Reported measurements

compound, source, density [g/cm³]
Na2Ca8(SiO3)3Si2O7(OH)6(H2O)8 (jennite), experimental, 2.32
"La4Ge3S12 (rhombohedral, calculated from X-ray cell)", experimental, 4.36
Ti (commercially pure grade), experimental, 4.5
"Na2O2 (P-62m, hexagonal)", experimental, 2.55
HgS, experimental, 7.72
"BaCo0.5W0.5O3 (perovskite, from unit-cell volume)", experimental, 7.67
"Na2PdO2 (orthorhombic, X-ray density)", experimental, 4.6
"Po (α, 293 K)", experimental, 9.3